Laboratory data

CaB3O3(OH)5(H2O)4 (inyoite) by measurement -> unit cell a = 10.621 Å, b = 12.066 Å, c = 8.408 Å
Li3N (P6/mmm) by measurement -> unit cell a = 3.665 Å, c = 3.889 Å
YbGaZn3O6 (R-3m, (1,3)-type) by measurement -> unit cell a = 3.352 Å, c = 40.76 Å
BeSe (F-43m, zinc blende, 298 K) by measurement -> unit cell a = 5.148 Å
Mo3Ga (Pm-3n, A15) by measurement -> unit cell a = 4.945 Å
Ir4Si5 (Rh4Si5 type) by measurement -> unit cell a = 12.354 Å, b = 3.618 Å, c = 5.881 Å
Bi19.6Ni6.4O40 (I23, powder, γ-Bi2O3-like (bcc), oxygen content 40-δ) by measurement -> unit cell a = 10.141 Å
CaIrO3 (post-perovskite, 293 K) by measurement -> unit cell a = 3.136 Å, b = 9.883 Å, c = 7.299 Å
CoAs (modderite, Pnam setting) by measurement -> unit cell a = 5.286 Å, b = 5.868 Å, c = 3.488 Å
EuO (Fm-3m, rock-salt) by measurement -> unit cell a = 5.143 Å
Nd2O2SO4 (powder, orthorhombic) by measurement -> unit cell a = 4.221 Å
VI3 (BiI3 type, 298 K) by measurement -> unit cell a = 6.925 Å, c = 19.91 Å